[measured] Pd (film, initial heat, evaporated film, for H2): heat of adsorption = 26 kcal/mol
[measured] Cr2O3 (chemisorption, low coverage, surface pre-reduced in hydrogen, for CO2, 298 K): heat of adsorption = 31 kcal/mol
[measured] Ni (for CO): heat of adsorption = 30 kcal/mol
[measured] Mn2O3 (chemisorption, low coverage, surface pre-reduced in hydrogen, for CO2, 298 K): heat of adsorption = 17 kcal/mol
[measured] Zr (integral heat, almost independent of coverage, for CO): heat of adsorption = 148 kcal/mol
[measured] Pt (dilute layer, chemisorption, for H2): heat of adsorption = 27 kcal/mol
[measured] Re ((001) face, low coverage, molecular adsorption, for CO): heat of adsorption = 29 kcal/mol
[measured] W (film, initial heat, low coverage, evaporated film, for O2): heat of adsorption = 194 kcal/mol
[measured] Co (metal-hydrogen bond energy, per H atom relative to free H atoms, for H): heat of adsorption = 63.6 kcal/mol
[measured] Cu2O (initial heat, before slow further heat evolution, for SO2, 298 K): heat of adsorption = 26 kcal/mol
[measured] C (powder, graphite, graphitized carbon black Sterling FTG, isosteric, zero coverage, for C6H14): heat of adsorption = 10.2 kcal/mol
[measured] NiO (powder, initial differential heat, finely divided oxide from hydroxide dehydrated in vacuum, for O2, 303 K): heat of adsorption = 80 kcal/mol